Experimental results

composition & method & linear thermal expansion coefficient [10⁻⁶/K] \\
\hline
Tl (in the basal plane, 200 K) & experiment & 25 \\
AlN (ceramic, 298 to 673 K) & experiment & 4.3 \\
Co (273 to 373 K) & experiment & 13 \\
Mg (800 K) & experiment & 35 \\
Ge (200 K) & experiment & 4.8 \\
YSi (approximate, 423 K) & experiment & 7.5 \\
KCl (sylvite, 273 K) & experiment & 36 \\
W (3000 K) & experiment & 9.1 \\
ZrO2 (monoclinic, along b, 537 K) & experiment & 3 \\
Ti (800 K) & experiment & 11 \\
U2O(PO4)2 (β, mean linear, axis average) & experiment & -1.5 \\
Be (hexagonal, along c, 298 K) & experiment & 8.7 \\
Ni (commercial purity, typical value, 298 K) & experiment & 13 \\
Te (along c, 303 K) & experiment & -1.5 \\
Mo (fiber, 127 um diameter) & experiment & 4.9 \\
BeO (ceramic, 99.5% pure substrate, density 2.88 g/cm3, 298 to 573 K) & experiment & 7.5 \\